Experimental results

Experiments find that BaThO3 (Pm-3m, cubic) has a unit cell of a = 4.48 Å. Experiments find that Nd2Ti2O7 has a unit cell of c = 7.679 Å.